What is the band gap of Pb₂Rh? It has none, as it is a metal. Another example is TlPbI₃, with a band gap of around 2.3 eV.